Measured properties

Researchers measured W (80 K) and found that its elastic constant C12 is 205 GPa.
When Pb0.9895Tl0.0105 (296 K) is measured, the elastic constant C12 is 42 GPa.
Researchers measured LiBr (Fm-3m, NaCl structure, adiabatic, extrapolated to 0 K, 0 K) and found that its elastic constant C12 is 16 GPa.
When LiNbO3 (trigonal, 293 K) is measured, the elastic constant C12 is 57 GPa.
Researchers measured LiIO3 (α, 293 K) and found that its elastic constant C12 is 39 GPa.
When W (cubic, 1473 K) is measured, the elastic constant C12 is 205 GPa.
Researchers measured K (Im-3m, A2, adiabatic, 298 K) and found that its elastic constant C12 is 3.1 GPa.
Researchers measured TbB6 (200 K) and found that its elastic constant C12 is 55 GPa.